Task: give the experimental result for Cu3AsS4 (enargite, natural mineral, 1.2% Fe, 0.6% Zn).
Answer: density 4.51 g/cm³

Task: give the experimental result for Pb7S2Br10 (hexagonal, calculated from X-ray cell).
Answer: density 6.76 g/cm³

Q: What density has been measured for Sr(Co0.5Sb0.5)O3 (perovskite-type)?
A: 6.133 g/cm³.

Task: give the experimental result for Ge (given as specific gravity).
Answer: density 5.35 g/cm³

Task: give the experimental result for Na2ZrSi3O9(H2O)2 (catapleiite).
Answer: density 2.8 g/cm³

Q: What density has been measured for Y2(SO4)3 (R-3, β, rhombohedral)?
A: 2.755 g/cm³.

Q: What density has been measured for BN (F-43m, cubic, zinc blende)?
A: 3.49 g/cm³.

Task: give the experimental result for Cu8SiS6 (cubic, directly measured density).
Answer: density 5.01 g/cm³

Q: What density has been measured for As2Se5 (amorphous, glass)?
A: 4.53 g/cm³.

Q: What density has been measured for Ni (specific gravity)?
A: 8.9 g/cm³.

Q: What density has been measured for Zn (solid phase)?
A: 7.1 g/cm³.

Q: What density has been measured for PbCl2 (cotunnite)?
A: 5.98 g/cm³.

Task: give the experimental result for Pt0.7976Ir0.2024 (composition converted from weight percent).
Answer: density 21.61 g/cm³

Q: What density has been measured for GaSb (F-43m, zincblende, 300 K)?
A: 5.6 g/cm³.

Q: What density has been measured for Cu2AgPbBi5S10 (C2/m, cupropavonite, calculated from X-ray cell)?
A: 7.04 g/cm³.

Q: What density has been measured for AgGaGeSe4 (tetragonal, calculated from X-ray cell)?
A: 5.389 g/cm³.